Laboratory data

Measurements on Al (polycrystal, 78.2 K) yield a resistivity of 0.21 μΩ cm.
Measurements on Al (printed as electrical conductivity, 273 K) yield a resistivity of 2.5 μΩ cm.